Researchers measured Pb (at normal volume (V/V0 = 1)) and found that its Grüneisen parameter is 2.8.
Researchers measured NaI (Fm-3m, NaCl structure, high-temperature limit) and found that its Grüneisen parameter is 1.7.
Researchers measured FeAl2O4 (Fd-3m, spinel, 298 K) and found that its Grüneisen parameter is 1.2.
Researchers measured Al (standard conditions) and found that its Grüneisen parameter is 2.1.
Researchers measured Nb (Im-3m, bcc, 293 K) and found that its Grüneisen parameter is 1.6.
Researchers measured Ni and found that its Grüneisen parameter is 1.6.
When HgI2 (tetragonal, using Hill average bulk modulus) is measured, the Grüneisen parameter is 0.89.
Researchers measured C (graphite, anisotropic component, strain parallel to c, along c, 1000 K) and found that its Grüneisen parameter is 0.38.
When Sb (from measured expansion, compressibility, heat capacity, 298 K) is measured, the Grüneisen parameter is 0.92.
Researchers measured Ca (heat capacity taken from Debye model, 298 K) and found that its Grüneisen parameter is 1.1.
Researchers measured SrTiO3 and found that its Grüneisen parameter is 1.6.
When Mg2SiO4 (Pnma, forsterite, 300 K) is measured, the Grüneisen parameter is 1.2.